{"formula": "Ni2MnGa (cubic Heusler, high-temperature cubic phase)", "source": "experimental", "magnetic order": "ferromagnetic"}
{"formula": "Fe3C (Pnma, cementite)", "source": "experimental", "magnetic order": "ferromagnetic"}
{"formula": "NpPd2Ge2 (I4/mmm, ThCr2Si2 type)", "source": "experimental", "magnetic order": "antiferromagnetic"}
{"formula": "Co2TiO4 (Fd-3m, spinel)", "source": "experimental", "magnetic order": "ferrimagnetic"}
{"formula": "NpNiSi2", "source": "experimental", "magnetic order": "ferromagnetic"}
{"formula": "EuFe2P2 (I4/mmm, ThCr2Si2 type, for Eu)", "source": "experimental", "magnetic order": "ferromagnetic"}
{"formula": "TbNiAl4 (lowest temperature phase, propagation vector (0 1 0))", "source": "experimental", "magnetic order": "antiferromagnetic"}
{"formula": "FePd3 (Pm-3m, Cu3Au type)", "source": "experimental", "magnetic order": "ferromagnetic"}
{"formula": "Dy (low temperature, below an intermediate antiferromagnetic phase)", "source": "experimental", "magnetic order": "ferromagnetic"}
{"formula": "TiFe0.3Co0.7", "source": "experimental", "magnetic order": "ferromagnetic"}
{"formula": "Fe0.8Al0.2 (powder, bcc, mechanically alloyed, disordered, nanocrystalline, 298 K)", "source": "experimental", "magnetic order": "ferromagnetic"}
{"formula": "CaCrO3 (Pnma, orthorhombic perovskite, C-type)", "source": "experimental", "magnetic order": "antiferromagnetic"}
{"formula": "Ce0.8(La0.76Y0.24)0.2Sb (Fm-3m, rocksalt, Type I, zero field)", "source": "experimental", "magnetic order": "antiferromagnetic"}
{"formula": "Pr0.73Fe4Sb12 (Im-3, filled skutterudite)", "source": "experimental", "magnetic order": "antiferromagnetic"}
{"formula": "Ho3Fe5O12 (garnet, non-collinear)", "source": "experimental", "magnetic order": "ferrimagnetic"}
{"formula": "Sr2IrO4 (I41/acd, layered perovskite, canted, with weak ferromagnetism)", "source": "experimental", "magnetic order": "antiferromagnetic"}
{"formula": "SrFeO2 (infinite-layer, G-type)", "source": "experimental", "magnetic order": "antiferromagnetic"}
{"formula": "UNi2Al3 (large moment, coexists with superconductivity)", "source": "experimental", "magnetic order": "antiferromagnetic"}
{"formula": "Dy2Fe23B3", "source": "experimental", "magnetic order": "ferrimagnetic"}
{"formula": "Pd2MnSb (Fm-3m, L2_1)", "source": "experimental", "magnetic order": "ferromagnetic"}
{"formula": "LiFeSO4F (P-1, tavorite)", "source": "experimental", "magnetic order": "antiferromagnetic"}
{"formula": "SmFeO3 (canted, weak ferromagnetism)", "source": "experimental", "magnetic order": "antiferromagnetic"}
{"formula": "K2NiF4 (layered tetragonal perovskite)", "source": "experimental", "magnetic order": "antiferromagnetic"}
{"formula": "FeTiO3 (R-3, ilmenite, A-type)", "source": "experimental", "magnetic order": "antiferromagnetic"}